Reported measurements

Researchers measured ZnO (film, magnetron-sputtered polycrystalline films, optical absorption, 298 K) and found that its optical gap is 3.3 eV. Researchers measured Cu2O (powder, octahedral particles, p-type, optical absorption) and found that its optical gap is 1.9 eV. When GaSb (F-43m, zincblende, 300 K) is measured, the optical gap is 0.7 eV. When CdAs2 (tetragonal, in the basal plane, 0 K) is measured, the optical gap is 1.0 eV.